Values from experiment

## Hg1.4Tl0.6Ba2Y0.7Ca0.3Cu2O8 (polycrystal)
Measured results
superconducting temperature: 57 K

## UCoGe
Measured results
superconducting temperature: 0.7 K

## K2NiC60 (powder, fcc, nominal composition, from Ni2+ chloride)
Measured results
superconducting temperature: 13.9 K

## Cu3Mo6S8 (rhombohedral Chevrel phase)
Measured results
superconducting temperature: 5.5 K